Laboratory data

[measured] Cu5FeS4 (bornite, orthorhombic): magnetic order = antiferromagnetic
[measured] CsCoCl3(H2O)2 (Pcca, canted): magnetic order = antiferromagnetic
[measured] CePtAl2 (Cmcm, polycrystal, MgCuAl2 type): magnetic order = ferromagnetic
[measured] Cu0.5Co0.5Fe1.97Gd0.03O4 (powder, spinel, 298 K): magnetic order = ferrimagnetic
[measured] Pr2CuO4 (non-collinear, Cu sublattice): magnetic order = antiferromagnetic
[measured] Au2MnGa (Fm-3m, L2_1): magnetic order = antiferromagnetic
[measured] USb (Fm-3m, rock-salt, triple-k): magnetic order = antiferromagnetic
[measured] Co0.8Ti0.8Fe0.4O3 (ilmenite): magnetic order = ferrimagnetic
[measured] Y0.94Ca0.06Ba2Cu3O6.02 (polycrystal, Cu spins; doped-hole spins freeze near 25 K): magnetic order = antiferromagnetic
[measured] BiFeO3 (crystalline state, not amorphous): magnetic order = antiferromagnetic
[measured] BiCrO3 (polycrystal, perovskite, with parasitic weak ferromagnetism): magnetic order = antiferromagnetic
[measured] Gd2O2SO4 (powder): magnetic order = antiferromagnetic
[measured] MnO (NaCl type, rhombohedrally distorted): magnetic order = antiferromagnetic
[measured] CeP (rocksalt (B1), AFI structure, zero field): magnetic order = antiferromagnetic
[measured] EuTiO2.7H0.3 (cubic perovskite): magnetic order = ferromagnetic
[measured] Ni0.3Zn0.7Fe2O4: magnetic order = ferrimagnetic